Values from experiment

| composition | elastic constant C11 [GPa], experimental |
|---|---|
| Si | 167 |
| InSb (F-43m, ZnS type, adiabatic) | 67 |
| Li2GeO3 (293 K) | 130 |
| Ta (Im-3m, bcc) | 264 |
| PbS (Fm-3m, galena, 298 K) | 114 |
| YbAgGe (P-62m, ZrNiAl type, 4.2 K) | 62 |
| AlSb (300 K) | 88 |
| Fe (ambient conditions, 298 K) | 230 |
| ZnS (F-43m, zincblende) | 107 |
| Mg2SiO4 (forsterite, 1200 K) | 293 |
| FeO (cubic, zero-pressure intercept of linear fit below 4.7 GPa) | 217 |
| GaN (P63mc, wurtzite, 300 K) | 373 |
| Ti0.47V0.53 (bcc) | 168 |
| Ni (Fm-3m, fcc) | 242 |